In the laboratory, FeS2 (Pnnm, marcasite, 298 K) shows a formation enthalpy of -167 kJ/mol.

According to lab measurements, CuO (C2/c, tenorite, 298 K) has a formation enthalpy of -165 kJ/mol.

According to lab measurements, Y2O3 (Ia-3, C-type (bcc), 298.15 K) has a formation enthalpy of -1910 kJ/mol.

According to lab measurements, Au2P3 has a formation enthalpy of -96 kJ/mol.

In the laboratory, NH4Cl (solid, 298.15 K) shows a formation enthalpy of -315 kJ/mol.

In the laboratory, HBO2 (cubic) shows a formation enthalpy of -804 kJ/mol.

In the laboratory, BeBr2 (298 K) shows a formation enthalpy of -370 kJ/mol.

In the laboratory, CaO2 (298 K) shows a formation enthalpy of -659 kJ/mol.